Reported measurements

As measured, Cu (220 K) is found to have a shear modulus of 49.2 GPa.

Ti (polycrystal, commercially pure, 99.5% Ti, wrought, 298 K) was studied experimentally, and its shear modulus equals 38.6 GPa.

Al (298 K) was studied experimentally, and its shear modulus equals 26.5 GPa.

As measured, Zn (polycrystal, random orientation) is found to have a shear modulus of 36.28 GPa.

As measured, TiC0.91 (298 K) is found to have a shear modulus of 186 GPa.

SiO2 (P3221, α-quartz) was studied experimentally, and its shear modulus equals 44 GPa.

Hf3AlN (ceramic) was studied experimentally, and its shear modulus equals 100 GPa.

As measured, Ni2SiO4 (Pnma, olivine, Hill average of single-crystal constants, 298 K) is found to have a shear modulus of 80.7 GPa.

As measured, Mg (soft) is found to have a shear modulus of 19 GPa.

TiO2 (P42/mnm, rutile, 298 K) was studied experimentally, and its shear modulus equals 110 GPa.

NH4Al(SO4)2(H2O)12 (cubic, Hill average of single-crystal constants, 298 K) was studied experimentally, and its shear modulus equals 7.73 GPa.

Ce (polycrystal, 300 K) was studied experimentally, and its shear modulus equals 12.8 GPa.

As measured, KNO3 is found to have a shear modulus of 7.17 GPa.

Mo (polycrystal, 293 K) was studied experimentally, and its shear modulus equals 134 GPa.

As measured, Al2SiO5 (Pnnm, andalusite, Hill average from single-crystal elastic constants, 298 K) is found to have a shear modulus of 99.01 GPa.

As measured, CaO (Fm-3m, rock salt, Hill average from single-crystal constants, 298 K) is found to have a shear modulus of 81.12 GPa.

As measured, Ir (polycrystal, 298 K) is found to have a shear modulus of 225 GPa.

As measured, SiC (sublimed, 3.157 g/cm3) is found to have a shear modulus of 181 GPa.

As measured, Ce (Fm-3m, γ) is found to have a shear modulus of 11.2 GPa.

As measured, Nb (bcc) is found to have a shear modulus of 40 GPa.

ZrC (isotropic average) was studied experimentally, and its shear modulus equals 166 GPa.

As measured, Fe (quasi-isotropic, 298 K) is found to have a shear modulus of 79.52 GPa.

YS (Fm-3m, polycrystal, NaCl type) was studied experimentally, and its shear modulus equals 48.88 GPa.

As measured, SiO2 (amorphous, fused silica) is found to have a shear modulus of 31 GPa.